Reported measurements

Researchers measured Mn2N (Pbcn, ξ-Fe2N type, for Mn, 230 K) and found that its ordered moment is 1.4 μB.
When CuSO4 (Pnma, for Cu, 4.2 K) is measured, the ordered moment is 0.83 μB.
Researchers measured Nd5Fe2B6 (Nd3 6c site, for Nd, 1.8 K) and found that its ordered moment is 2.87 μB.
When FeCo (Pm-3m, CsCl type, ordered alloy, local moment, excludes -0.2 muB per atom non-local moment, for Fe) is measured, the ordered moment is 3.2 μB.
Researchers measured IrMn3 (Pm-3m, L12 (AuCu3 type), for Mn) and found that its ordered moment is 2.6 μB.
Researchers measured Cu3(CO3)2(OH)2 (P21, azurite, dimer Cu site, for Cu) and found that its ordered moment is 0.26 μB.
Researchers measured Nd2Fe14BH4 (P42/mnm, 4e site, for Fe, 300 K) and found that its ordered moment is 2.4 μB.
Researchers measured KCuF3 (polytype a, for Cu) and found that its ordered moment is 0.48 μB.
When UAs (for U, 78 K) is measured, the ordered moment is 1.89 μB.
Researchers measured MnTe (hexagonal, for Mn) and found that its ordered moment is 5 μB.
Researchers measured MnTe2 (pyrite, for Mn) and found that its ordered moment is 5 μB.
When LaVO3 (P21/c, monoclinic, for V) is measured, the ordered moment is 1.3 μB.
When UMn2Si2 (approximate, common to the compound series, for Mn, 80 K) is measured, the ordered moment is 1.8 μB.
When K2MnF4 (for Mn, 4.2 K) is measured, the ordered moment is 4.54 μB.
Researchers measured CsNiCl3 (P63/mmc, hexagonal, for Ni, 1.6 K) and found that its ordered moment is 1 μB.
When Tb2Sn2O7 (pyrochlore, long-range ordered component, saturated, for Tb) is measured, the ordered moment is 5.9 μB.
Researchers measured CuFeS2 (I-42d, chalcopyrite, for Fe) and found that its ordered moment is 3.8 μB.
When Mn (I-43m, α-Mn, third of four inequivalent Mn sites, for Mn) is measured, the ordered moment is 0.6 μB.
Researchers measured HoNi2Ge2 (for Ho) and found that its ordered moment is 8 μB.
When YBa2Cu3O6.35 (plane Cu2 site, saturation value, for Cu, in the basal plane) is measured, the ordered moment is 0.5 μB.
Researchers measured ErCo2Si2 (for Er) and found that its ordered moment is 8.7 μB.
When UPt3 (small-moment antiferromagnetic phase, for U) is measured, the ordered moment is 0.02 μB.
When FeRh (ordered, ferromagnetic phase, approximate, for Rh) is measured, the ordered moment is 0.7 μB.
Researchers measured Mn2As (P4/nmm, Cu2Sb (C38) type, B site, for Mn, 298 K) and found that its ordered moment is 3.5 μB.